Values from experiment

Pb (printed as conductivity, 293 K) was studied experimentally, and its resistivity equals 21.9 μΩ cm.

As measured, Ti (298 K) is found to have a resistivity of 38.5 μΩ cm.

As measured, Pd (195 K) is found to have a resistivity of 7.17 μΩ cm.

As measured, Mn (electrical conductivity) is found to have a resistivity of 145 μΩ cm.

As measured, Cu (residual resistivity subtracted, 80 K) is found to have a resistivity of 0.215 μΩ cm.

Ni (electrical conductivity) was studied experimentally, and its resistivity equals 7.69 μΩ cm.

As measured, Rh (273 K) is found to have a resistivity of 4.34 μΩ cm.

Pt (commercially pure, 298 K) was studied experimentally, and its resistivity equals 10.6 μΩ cm.

As measured, ZrB2 (P6/mmm, ceramic, >95% dense, 298 K) is found to have a resistivity of 9.2 μΩ cm.

As measured, Cu0.946Ni0.054 (fcc solid solution) is found to have a resistivity of 10 μΩ cm.

Cd (heading says room temperature, text says near 0 C, along c) was studied experimentally, and its resistivity equals 8.4 μΩ cm.

LaBi (298 K) was studied experimentally, and its resistivity equals 76 μΩ cm.

Cu (annealed, 123 K) was studied experimentally, and its resistivity equals 0.567 μΩ cm.

As measured, W (2800 K) is found to have a resistivity of 84.7 μΩ cm.

As measured, Zn (100 K) is found to have a resistivity of 1.6 μΩ cm.

Ru (film, hcp, plated) was studied experimentally, and its resistivity equals 7.46 μΩ cm.